Reported measurements

compound & method & melting point [°C] \\
\hline
Si & experiment & 1404 \\
TiO2 & experiment & 1830 \\